Reported measurements

Q: What diffusion prefactor D0 has been measured for Cu0.754Pt0.246 (for Pt, 1219 to 1367 K)?
A: 0.019 cm²/s.